{"formula": "Sn (film, at 93.2 nm, evaporated on glass, near-normal incidence, 298 K)", "source": "lab-measured", "reflectance [%]": 17.8}
{"formula": "NiS (at 640 nm, millerite, R2 of anisotropic pair R1-R2, polarised)", "source": "lab-measured", "reflectance [%]": 56.8}
{"formula": "FeV2O4 (coulsonite, visible light)", "source": "lab-measured", "reflectance [%]": 25}
{"formula": "Ag (film, at 186 nm, evaporated)", "source": "lab-measured", "reflectance [%]": 17.6}
{"formula": "Pd2Sb (Cmc21, at 546 nm, naldrettite, R1, in air)", "source": "lab-measured", "reflectance [%]": 53.2}
{"formula": "Ag3CuS2 (jalpaite, in air, visible light, rounded)", "source": "lab-measured", "reflectance [%]": 30}
{"formula": "Zn (at 1060 nm)", "source": "lab-measured", "reflectance [%]": 79.4}
{"formula": "Hg6Si2O7 (at 700 nm, edgarbaileyite)", "source": "lab-measured", "reflectance [%]": 13.6}
{"formula": "Ni (at 2250 nm)", "source": "lab-measured", "reflectance [%]": 85}
{"formula": "Au (film, at 5000 nm, typical mirror coating on glass)", "source": "lab-measured", "reflectance [%]": 98.3}
{"formula": "Au (film, at 600 nm, coated plane mirror, directional-hemispherical)", "source": "lab-measured", "reflectance [%]": 92.2}
{"formula": "NiAs2 (Pbca, at 580 nm, pararammelsbergite, R1 of anisotropic section)", "source": "lab-measured", "reflectance [%]": 58.2}